Q: What Vickers hardness has been measured for Nb2SnC (polycrystal, 211 MAX phase, load 10 N)?
A: 3.8 GPa.

Task: give the experimental result for Ni (fcc, Meyer hardness, 1.08 HV, load about 2 N).
Answer: Vickers hardness 0.648 GPa

Q: What Vickers hardness has been measured for CuAl2 (θ, load-independent hardness, corrected for indentation size effect)?
A: 3.94 GPa.

Q: What Vickers hardness has been measured for Al2O3 (R-3c, corundum, 100 g load)?
A: 30 GPa.